Values from experiment

## Er (standard enthalpy of atomisation)
Measured results
cohesive energy: 317 kJ/mol

## Cu (extrapolated to the melting point)
Measured results
cohesive energy: 327 kJ/mol

## B (standard enthalpy of atomisation, not 0 K, 298 K)
Measured results
cohesive energy: 560 kJ/mol

## Fe (standard atomization enthalpy)
Measured results
cohesive energy: 418 kJ/mol

## V (enthalpy of atomization)
Measured results
cohesive energy: 515 kJ/mol

## Co (heat of sublimation)
Measured results
cohesive energy: 426 kJ/mol

## Cu (atomization enthalpy at 298 K, 298 K)
Measured results
cohesive energy: 338 kJ/mol

## Cu (fcc)
Measured results
cohesive energy: 339 kJ/mol

## Sc (standard sublimation enthalpy to atoms)
Measured results
cohesive energy: 378 kJ/mol

## Pd (Fm-3m, fcc, standard enthalpy of atomisation, 298 K)
Measured results
cohesive energy: 378 kJ/mol

## SnO (atomisation enthalpy at 298 K, 298 K)
Measured results
cohesive energy: 837 kJ/mol

## Ag (enthalpy of atomization at 298 K, 298 K)
Measured results
cohesive energy: 289 kJ/mol

## As (atomisation enthalpy)
Measured results
cohesive energy: 303 kJ/mol

## Y (sublimation enthalpy)
Measured results
cohesive energy: 420 kJ/mol

## U (enthalpy of atomization at 298.15 K, 298.15 K)
Measured results
cohesive energy: 536 kJ/mol

## CrS
Measured results
cohesive energy: 824 kJ/mol

## Ar (solid, sublimation heat)
Measured results
cohesive energy: 7.7 kJ/mol

## Sc (enthalpy of atomisation)
Measured results
cohesive energy: 378 kJ/mol

## Al (standard enthalpy of atomisation, not 0 K, 298 K)
Measured results
cohesive energy: 330 kJ/mol

## Li (atomization enthalpy of standard state, 298 K)
Measured results
cohesive energy: 162 kJ/mol

## K (enthalpy of atomization at 298 K, 298 K)
Measured results
cohesive energy: 90 kJ/mol

## Pa (standard enthalpy of atomisation)
Measured results
cohesive energy: 607 kJ/mol

## Li (enthalpy of atomisation)
Measured results
cohesive energy: 162 kJ/mol

## In
Measured results
cohesive energy: 247 kJ/mol